Gap
- Ba4Ga4SnSe12: 2.16 eV
- K2EuGeSe5: 1.84 eV